Measured properties

| compound | refractive index, experimental |
|---|---|
| Ge (infrared material) | 4 |
| MgCO3 (R-3c, at 589 nm, magnesite, greatest principal value) | 1.717 |
| SrCO3 (at 589 nm, strontianite, greatest principal value) | 1.669 |
| MgO (at 589 nm, periclase) | 1.736 |
| Ge (band 2-20 um) | 4 |
| ZnO (at 589 nm, hexagonal, in the basal plane, 298 K) | 2.008 |
| ThSiO4 (I41/amd, at 589 nm, thorite, synthetic, along c) | 1.885 |
| CaMgSi2O6 (C2/c, at 589 nm, diopside, least principal value) | 1.666 |
| K2ZrF6 (monoclinic) | 1.465 |
| KI (at 270 nm) | 1.92 |
| HgS (cinnabar, red light, along c) | 3.201 |
| CaMnFe(PO4)2(OH)(H2O)4 (Pbca, at 589 nm, manganosegelerite, least principal value) | 1.657 |
| NH4Ga(SO4)2(H2O)12 (at 486.1 nm, alum) | 1.4741 |
| CaMg(AsO4)(OH)(H2O)5 (P21/m, at 589 nm, camgasite, least principal value) | 1.54 |
| LiNbO3 (at 1000 nm, rhombohedral, along c) | 2.1567 |
| TiO2 (P42/mnm, at 589 nm, rutile, higher of two principal indices) | 2.903 |
| C (at 1550 nm, diamond) | 2.39 |
| Tm2O3 (Ia-3, at 589 nm, C) | 1.951 |
| SnO2 (film, at 633 nm, reactively sputtered tin oxide, about 22 nm thick) | 1.92 |
| LiInS2 (at 10000 nm, as-grown, least principal value) | 2.0319 |
| MnF2 (P42/mnm, rutile) | 1.476 |
| NaCl (at 589 nm, halite, 291 K) | 1.5443 |
| LiF (infrared window) | 1.37 |
| Bi (at 589.3 nm, bulk metal) | 1.73 |